Experimental results

Fe2O3 (hexagonal) by measurement -> density 5.2 g/cm³
Na12Ca3Fe2(Si6O18)2 (Pnnm, imandrite, calculated from X-ray cell) by measurement -> density 2.9 g/cm³
SiO2 (middle tridymite (hexagonal), phase stable 117-163 C) by measurement -> density 2.2 g/cm³
PbO (β) by measurement -> density 9.4 g/cm³
Mg3As2 (cubic, 298 K) by measurement -> density 3.1 g/cm³
CoCl2 (R-3m) by measurement -> density 3.4 g/cm³
CaMg(CO3)2 (powder, dolomite, sorbent powder) by measurement -> density 2.8 g/cm³
PuTe (Fm-3m, NaCl type, from X-ray cell) by measurement -> density 10 g/cm³